Experimental results

According to lab measurements, Na0.5Bi4.5Ti4O15 has a unit cell of c = 40.7 Å.
According to lab measurements, CuB2O4 (I-42d, 298 K) has a unit cell of a = 11.5 Å, c = 5.63 Å.
In the laboratory, BN (R3m, rhombohedral) shows a unit cell of a = 2.5 Å.
According to lab measurements, NaNO2 (orthorhombic) has a unit cell of a = 3.57 Å, b = 5.56 Å, c = 5.38 Å.
In the laboratory, (NH4)2Ti(S2O7)3 (P-3) shows a unit cell of a = 9.87 Å, c = 11 Å.
According to lab measurements, CuPbAsS3 (seligmannite) has a unit cell of c = 7.64 Å.
According to lab measurements, PbBi4Te4S3 (trigonal) has a unit cell of a = 4.24 Å, c = 23.12 Å.
In the laboratory, NdPO4 (monazite) shows a unit cell of a = 6.74 Å, b = 6.95 Å, c = 6.4 Å.